KAlF4 (P4/mmm, tetragonal) by measurement -> unit cell a = 3.55 Å, c = 6.139 Å
Cs2PaCl6 (P-3m1, K2GeF6 type) by measurement -> unit cell a = 7.546 Å, c = 6.056 Å
Tm2Ni10B5 (298 K) by measurement -> unit cell a = 17.539 Å, b = 8.961 Å, c = 9.435 Å
LiFePO4 (olivine, Pmnb setting) by measurement -> unit cell a = 6.008 Å, b = 10.324 Å, c = 4.694 Å
Ta30W2O81 (orthorhombic) by measurement -> unit cell a = 6.172 Å, b = 58.452 Å, c = 3.85 Å
FeOOH (lepidocrocite, γ) by measurement -> unit cell a = 3.87 Å, b = 12.52 Å, c = 3.07 Å
Co(NH3)6Co(CN)6 (S6_1) by measurement -> unit cell a = 10.91 Å, c = 10.83 Å
AuSn (P63/mmc, powder, NiAs (B8) type) by measurement -> unit cell a = 4.323 Å, c = 5.523 Å
TaSe2 (4Hc) by measurement -> unit cell a = 3.436 Å, c = 25.532 Å
K2MgF4 by measurement -> unit cell a = 3.955 Å
Tl2PbGeS4 (monoclinic) by measurement -> unit cell c = 10.477 Å
LaTl (Pm-3m, CsCl type, 298 K) by measurement -> unit cell a = 3.922 Å
CuMnCrO4 (Fd-3m, spinel) by measurement -> unit cell a = 8.32 Å
Na2Mo6Se6 (P63/m) by measurement -> unit cell a = 8.629 Å
Na2In2GeS6 (monoclinic) by measurement -> unit cell b = 7.819 Å
Cu6WSnS8 (polycrystal, cubic) by measurement -> unit cell a = 10.83 Å
WO3 (tetragonal, 1223 K) by measurement -> unit cell a = 5.272 Å, c = 3.92 Å
SmFe10Mo2 (I4/mmm, ThMn12 type) by measurement -> unit cell a = 8.59 Å, c = 4.804 Å
Ag2FeGeTe4 (orthorhombic) by measurement -> unit cell a = 8.048 Å, b = 6.668 Å, c = 6.45 Å
VO2 (M, monoclinic) by measurement -> unit cell a = 5.75 Å, c = 5.38 Å
Hf (P63/mmc, alpha, close-packed hexagonal) by measurement -> unit cell a = 3.197 Å, c = 5.057 Å
HoNiGe (TiNiSi type) by measurement -> unit cell a = 6.856 Å, b = 4.204 Å, c = 7.256 Å
Gd3Ga5O12 (Ia-3d, powder, garnet) by measurement -> unit cell a = 12.373 Å
UGeS (tetragonal) by measurement -> unit cell a = 3.811 Å
Cu2O by measurement -> unit cell a = 4.267 Å
Ni(PO3)2 by measurement -> unit cell a = 9.609 Å, b = 8.743 Å, c = 4.98 Å
AgYbSe2 (orthorhombic, AgErSe2 type) by measurement -> unit cell a = 4.16 Å, b = 6.77 Å, c = 13.54 Å
Yb2S3 (R-3c, ε, Al2O3 structure) by measurement -> unit cell a = 6.772 Å, c = 18.28 Å
FePt (P4/mmm, L1_0) by measurement -> unit cell a = 3.84 Å, c = 3.71 Å
LaOI (P4/nmm, PbFCl type) by measurement -> unit cell a = 4.14 Å, c = 9.14 Å
RbClO4 (F-43m, cubic H0_5, high-temperature phase, stable above 279 C) by measurement -> unit cell a = 7.7 Å
Ti2N (ε, tetragonal) by measurement -> unit cell a = 4.94 Å, c = 3.03 Å